Ca5O4Cl2(H2O)14 (at 589 nm, least principal value) was studied experimentally, and its refractive index equals 1.517.
As measured, Al2(OH)2Si4O10 (P-1, at 589 nm, pyrophyllite 1Tc, greatest principal value) is found to have a refractive index of 1.6.
As measured, AlP (F-43m, sphalerite, average between LO phonon and gap (n infinity), 298 K) is found to have a refractive index of 2.75.
KClO4 (at 486.1 nm, greatest principal value) was studied experimentally, and its refractive index equals 1.4812.
As measured, CuCl (at 500 nm, 298 K) is found to have a refractive index of 2.
As measured, SnO2 (at 589 nm, cassiterite, in the basal plane) is found to have a refractive index of 2.
As measured, Na5P3O10 (at 589 nm, α, least principal value) is found to have a refractive index of 1.477.
As measured, TeO2 (at 1000 nm, tetragonal, along c) is found to have a refractive index of 2.352.
As measured, GaAs0.6P0.4 (near band gap, long-wavelength side, 300 K) is found to have a refractive index of 3.4.
TiO2 (at 589 nm, anatase, greatest principal value) was studied experimentally, and its refractive index equals 2.554.
As measured, Mg6Al2(OH)16CO3(H2O)4 (at 589 nm, hydrotalcite, in the basal plane) is found to have a refractive index of 1.511.
PbSbO2Cl (at 589 nm, nadorite, least principal value) was studied experimentally, and its refractive index equals 2.3.
TiO2 (Pbca, at 589 nm, brookite, single value listed) was studied experimentally, and its refractive index equals 2.586.
Na3VO4(H2O)12 (at 671 nm, along c) was studied experimentally, and its refractive index equals 1.5173.
As measured, SrB2(SiO4)2 (at 589 nm, least principal value) is found to have a refractive index of 1.597.
InAs (film, visible) was studied experimentally, and its refractive index equals 4.5.